Reported measurements

H2SO4(H2O) (81 to 195 K) was studied experimentally, and its volume thermal expansion coefficient equals 80 10⁻⁶/K. As measured, NaCl (mean coefficient) is found to have a volume thermal expansion coefficient of 120 10⁻⁶/K.